Laboratory data

Q: What electron mobility has been measured for ZnO (film, 1.4e+20 carriers per cm³, Ga-doped, N-implanted 2e16 cm-2, annealed in N2 at 550 C, Hall, 298 K)?
A: 11 cm²/(V s).

Task: give the experimental result for SiC (P63mc, 6H, n-type, N-doped, annealed at 2300 C, 100 K).
Answer: electron mobility 1800 cm²/(V s)

Task: give the experimental result for Au (high-purity metal).
Answer: electron mobility 31 cm²/(V s)

Q: What electron mobility has been measured for Cd0.9Zn0.1Te (high purity, 300 K)?
A: 1350 cm²/(V s).

Q: What electron mobility has been measured for Fe3O4 (film, 2.3e+21 carriers per cm³, effective, 40 nm patterned epitaxial film, slope at 30 T, Hall, 120 K)?
A: 0.025 cm²/(V s).

Task: give the experimental result for GaN (film, 5e+16 carriers per cm³, undoped n-type, AlN buffer on sapphire, Hall, 77 K).
Answer: electron mobility 500 cm²/(V s)

Q: What electron mobility has been measured for GaAs (film, 1e+14 carriers per cm³, n-type, undoped MO-VPE layer, 77 K)?
A: 90000 cm²/(V s).

Task: give the experimental result for GaN (film, undoped, 1.3 um epitaxial layer on 6H-SiC, Hall, 77 K).
Answer: electron mobility 1064 cm²/(V s)

Q: What electron mobility has been measured for InSb (high purity, 300 K)?
A: 100000 cm²/(V s).

Task: give the experimental result for Bi1.04Cu1.05Se0.99Br0.01O (7.2e+18 carriers per cm³, n-type at this temperature, mixed conduction, Hall, 773 K).
Answer: electron mobility 1.52 cm²/(V s)

Q: What electron mobility has been measured for InSb (F-43m, zincblende, intrinsic, 300 K)?
A: 100000 cm²/(V s).

Q: What electron mobility has been measured for InSb (typical bulk value, 298 K)?
A: 78000 cm²/(V s).

Task: give the experimental result for GaAs (450 K).
Answer: electron mobility 5000 cm²/(V s)

Q: What electron mobility has been measured for SnS2 (n-type, vapor transport, annealed 500 C in sulfur, 298 K)?
A: 46 cm²/(V s).

Task: give the experimental result for Ge (n-type, 35 ohm cm, low-pressure limit, 298 K).
Answer: electron mobility 3900 cm²/(V s)

Task: give the experimental result for In1.956Zr0.044O3 (film, 2.9e+20 carriers per cm³, polycrystalline, Zr-doped n-type, Hall).
Answer: electron mobility 81.7 cm²/(V s)

Q: What electron mobility has been measured for SrMoO3 (film, 3.2e+22 carriers per cm³, perovskite, metallic conductor, 300 K)?
A: 11 cm²/(V s).

Task: give the experimental result for Al0.24Ga0.76As (film, not intentionally doped, n(300 K) = 1.3e16 cm-3, MOVPE with N2 carrier gas, Hall, 77 K).
Answer: electron mobility 4470 cm²/(V s)

Task: give the experimental result for Cd0.5Hg0.5Te (3e+14 carriers per cm³, n-type, undoped, THM-grown, 77 K).
Answer: electron mobility 20000 cm²/(V s)

Task: give the experimental result for Si (undoped, 298 K).
Answer: electron mobility 1350 cm²/(V s)

Task: give the experimental result for GaAs (1e+17 carriers per cm³, n-type, approximate).
Answer: electron mobility 3000 cm²/(V s)

Task: give the experimental result for CdS.
Answer: electron mobility 500 cm²/(V s)

Q: What electron mobility has been measured for Bi12SiO20 (photocarriers, dc field 16 kV/cm, drift, 300 K)?
A: 0.028 cm²/(V s).

Task: give the experimental result for In2O3 (film, 5.6e+20 carriers per cm³, Sn-doped (ITO)).
Answer: electron mobility 19 cm²/(V s)

Q: What electron mobility has been measured for Si (approximate, depends on doping and preparation)?
A: 1400 cm²/(V s).

Q: What electron mobility has been measured for ZnO (2e+17 carriers per cm³, n-type, gas-phase grown, Hall, 298 K)?
A: 168 cm²/(V s).

Task: give the experimental result for In0.53Ga0.47As (film, undoped, approximate).
Answer: electron mobility 12000 cm²/(V s)

Q: What electron mobility has been measured for In2O3 (film, 1.6e+18 carriers per cm³, body-centred cubic, Zn-doped, 2 at.% Zn/In in solution, Hall)?
A: 0.98 cm²/(V s).

Task: give the experimental result for InP (F-43m, sphalerite, 298 K).
Answer: electron mobility 4600 cm²/(V s)

Task: give the experimental result for In0.53Ga0.47As (approximate value).
Answer: electron mobility 10000 cm²/(V s)

Q: What electron mobility has been measured for Si (n-type, doped, majority carrier, 298 K)?
A: 800 cm²/(V s).

Q: What electron mobility has been measured for Si (298 K)?
A: 1360 cm²/(V s).